According to lab measurements, BaTi4O9 (ceramic, at microwave frequency) has a static permittivity of 38. In the laboratory, Sr0.5Ba0.5Nb2O6 (tetragonal, small-signal, along c, 298 K) shows a static permittivity of 450. In the laboratory, YbTiNbO6 (ceramic, euxenite, at microwave frequency) shows a static permittivity of 22. According to lab measurements, Tm2BaCuO5 (ceramic, at 9.77 GHz) has a static permittivity of 12.8.